Values from experiment

As measured, ZnS (film) is found to have a refractive index of 2.34.
As measured, Pb(NbO3)2 (at 671 nm, middle principal value) is found to have a refractive index of 2.43.